Task: give the experimental result for Ga.
Answer: work function 4.45 eV

Q: What work function has been measured for TiSi2?
A: 3.95 eV.

Q: What work function has been measured for Ir (zero-temperature intercept of linear fit in T)?
A: 5.4 eV.

Task: give the experimental result for W ((001) face).
Answer: work function 4.5 eV

Task: give the experimental result for Co.
Answer: work function 4.95 eV

Q: What work function has been measured for Fe (Im-3m, α)?
A: 4.5 eV.

Task: give the experimental result for Ag (zero-temperature intercept of linear fit in T).
Answer: work function 4.31 eV

Q: What work function has been measured for Pd ((111) face)?
A: 5.58 eV.

Task: give the experimental result for NbB2 (298 K).
Answer: work function 4.07 eV

Task: give the experimental result for Eu2O3 (effective work function, 1700 K).
Answer: work function 3.38 eV

Task: give the experimental result for Cr (bcc).
Answer: work function 4.6 eV

Q: What work function has been measured for LaB6 ((100) face, read from a figure, 298 K)?
A: 2.4 eV.